Laboratory data

composition	elastic constant C66 (experimental) [GPa]
KNO3 (293 K)	8.3
GaN (P63mc, wurtzite)	122
CdGeAs2 (tetragonal, 298 K)	40.8
Mg1.84Fe0.16SiO4 (olivine, 298 K)	79.3
KY(WO4)2 (dielectric axes frame, X=Nm, Y=Ng, Z=Np)	33.5
KAlSi3O8 (orthoclase, natural mineral, second of two data sets)	34.3
Bi2Mn4O10 (mullite-type, 298 K)	58
LiTaO3	93
Ru (hexagonal, 298 K)	187.4
TiO2 (P42/mnm, rutile, 293 K)	194
CaMoO4 (tetragonal, 293 K)	46.1
Sn (I41/amd, β, 301 K)	24
DyVO4 (I41/amd, tetragonal I4_1/amd, 298 K)	15
CaMoO4 (tetragonal)	45
Li2GeO3 (orthorhombic, 293 K)	36
Li2B4O7 (298 K)	47.5
SiO2 (α, 298 K)	39.85
Na0.44Ca0.56Al1.56Si2.44O8 (plagioclase, natural An56, finely twinned, treated as monoclinic, X=a Y=b Z=c*)	37.6
Na0.47Ca0.53Al1.53Si2.47O8 (plagioclase, natural An53, finely twinned, treated as monoclinic, X=a Y=b Z=c*)	37
Al2SiO5 (sillimanite, 298 K)	89
Mn2SiO4 (400 K)	56.4
CaWO4 (scheelite, 298 K)	40.7
Sc (P63/mmc, hcp, 300 K)	29.8
(Pb0.94Sr0.06)(Ti0.47Zr0.53)O3 (ceramic, poled ceramic, constant field)	30.6